Measured properties

- MgO (adiabatic, 300 K): bulk modulus (lab-measured) 162.5 GPa
- YBa2Cu3O6.86: bulk modulus (lab-measured) 118 GPa
- Pr (polycrystal, 298 K): bulk modulus (lab-measured) 29 GPa
- PuS: bulk modulus (lab-measured) 119 GPa
- Fe2SiO4 (fayalite): bulk modulus (lab-measured) 127 GPa
- FeS2 (pyrite, from single-crystal elastic constants): bulk modulus (lab-measured) 143 GPa
- Mg2SiO4 (olivine, Voigt-Reuss-Hill average): bulk modulus (lab-measured) 130 GPa
- Sb (298 K): bulk modulus (lab-measured) 41.1 GPa
- MgO (isothermal, 800 K): bulk modulus (lab-measured) 145.88 GPa
- Ca (polycrystal, 298 K): bulk modulus (lab-measured) 21 GPa
- CuCrO2 (R-3m, powder, delafossite, 3rd-order Birch-Murnaghan fit, 298 K): bulk modulus (lab-measured) 156 GPa
- CeO2 (Fm-3m, fluorite): bulk modulus (lab-measured) 220 GPa
- Co (P63/mmc, hcp, 298 K): bulk modulus (lab-measured) 191 GPa
- B4C: bulk modulus (lab-measured) 255 GPa
- MgSiO3 (Pnma, perovskite type): bulk modulus (lab-measured) 260 GPa
- AgCl0.566Br0.434 (Fm-3m, rock salt, adiabatic, 298 K): bulk modulus (lab-measured) 40.7 GPa